Reported measurements

Cu3.75Ba4Si2Te9 (orthorhombic, calculated from X-ray cell) by measurement -> density 5.727 g/cm³
BiOF (P4/nmm, zavaritskite, calculated from X-ray cell) by measurement -> density 9.21 g/cm³